Experiments find that H8V6O16 (C2/m, doloresite, calculated from cell) has a density of 3.41 g/cm³.
Experiment gives Pd77.5Cu6Si16.5 (amorphous, as-solidified water-quenched rod) a density of 10.48 g/cm³.